Values from experiment

| compound | unit cell, experimental |
|---|---|
| LaBa2Cu3O7 (La-123 structure) | a = 3.923 Å, c = 11.782 Å |